Laboratory data

[measured] BN (tetrahedrally coordinated): static permittivity = 7.1
[measured] SrCO3: static permittivity = 8.85
[measured] K0.475Na0.475Li0.05Nb0.95Ta0.05O3 (ceramic, perovskite, 298 K): static permittivity = 570
[measured] GaN (hexagonal, along a): static permittivity = 9.5
[measured] CaTiO3 (ceramic, approximate, at 7 GHz): static permittivity = 170
[measured] RbMnF3 (from infrared reflection analysis, 85 K): static permittivity = 8.7
[measured] AgCl: static permittivity = 12.3
[measured] H2O (P63/mmc, ice Ih, 243.15 K): static permittivity = 104.1
[measured] BaZr0.20Ti0.80O3 (film, perovskite, polycrystalline 0.4 um film on Pt/Ti/SiO2/Si, zero field, low frequency, 293 K): static permittivity = 641
[measured] Sr0.25Ba0.75Nb2O6 (constant stress (unclamped), along c, 298 K): static permittivity = 250
[measured] MgGa2O4 (spinel): static permittivity = 11.7
[measured] Ag3SbS3 (pyrargyrite, constant stress, in the basal plane): static permittivity = 21.7